Experiments find that Cr0.495V0.505 (well-annealed alloy, 50 wt% Cr, provisional values, 700 K) has a linear thermal expansion coefficient of 11 10⁻⁶/K.

Experiments find that Sr(Ce0.6Zr0.4)0.85Y0.15O3 (ceramic, oxygen-deficient (O3-δ), 373 to 1173 K) has a linear thermal expansion coefficient of 11 10⁻⁶/K.

Experiments find that NbB2 (1300 to 2300 K) has a linear thermal expansion coefficient of 8.5 10⁻⁶/K.

Experiments find that Bi (in the basal plane, 20 K) has a linear thermal expansion coefficient of 5.9 10⁻⁶/K.

Experiments find that Ta (Im-3m, bcc, 2500 K) has a linear thermal expansion coefficient of 9.4 10⁻⁶/K.

Experiment gives CeC2 (I4/mmm, CaC2 type, along c, 5 to 297 K) a linear thermal expansion coefficient of 6 10⁻⁶/K.

Experiments find that Ag (fcc, 293 to 313 K) has a linear thermal expansion coefficient of 20 10⁻⁶/K.

Experiment gives Al (99.5% purity, dense, 293 K) a linear thermal expansion coefficient of 24 10⁻⁶/K.

Experiment gives Ir0.753Pt0.247 (polycrystal, 378 K) a linear thermal expansion coefficient of 7.4 10⁻⁶/K.

Experiment gives Eu (293 K) a linear thermal expansion coefficient of 25 10⁻⁶/K.

Experiments find that CaHfO3 (373 to 873 K) has a linear thermal expansion coefficient of 3.6 10⁻⁶/K.

Experiments find that Cr3C2 (orthorhombic) has a linear thermal expansion coefficient of 9.9 10⁻⁶/K.

Experiment gives Os (along c, 423 K) a linear thermal expansion coefficient of 6.2 10⁻⁶/K.

Experiments find that YCa4O(BO3)3 (Cm, along principal dielectric axis x, along x) has a linear thermal expansion coefficient of 9.2 10⁻⁶/K.

Experiments find that Ga (average over axes, 293 K) has a linear thermal expansion coefficient of 20 10⁻⁶/K.

Experiment gives SrY2O4 (298 to 1273 K) a linear thermal expansion coefficient of 11 10⁻⁶/K.

Experiment gives SiO2 (β-quartz, mean coefficient on heating, labelled alpha-1000; bulk linear, not along one axis) a linear thermal expansion coefficient of 0 10⁻⁶/K.

Experiments find that Zr2Be17 (polycrystal, 300 to 922 K) has a linear thermal expansion coefficient of 13 10⁻⁶/K.

Experiments find that Ba3MgTa2O9 (ceramic, approximate) has a linear thermal expansion coefficient of 9 10⁻⁶/K.

Experiment gives As2S3 (amorphous) a linear thermal expansion coefficient of 22 10⁻⁶/K.

Experiment gives LiBr (Fm-3m, NaCl structure, 500 K) a linear thermal expansion coefficient of 58 10⁻⁶/K.

Experiment gives KBr (Fm-3m, rocksalt, 293 K) a linear thermal expansion coefficient of 39 10⁻⁶/K.

Experiments find that Al2O3 (ceramic, sintered, 273 to 1273 K) has a linear thermal expansion coefficient of 8 10⁻⁶/K.

Experiment gives AlNi (provisional evaluated values, 600 K) a linear thermal expansion coefficient of 15 10⁻⁶/K.